{"formula": "AlN (hexagonal)", "source": "measured", "band gap [eV]": 6.3}